Reported measurements

formula & method & melting point [°C] \\
\hline
Sr(NO3)2 (Pa-3) & experiment & 645 \\
CaSiO3 (pseudowollastonite) & experiment & 1548 \\
Na2UF6 (δ (formerly β3), hexagonal, incongruent) & experiment & 650 \\
BeO (crystal melting point) & experiment & 2570 \\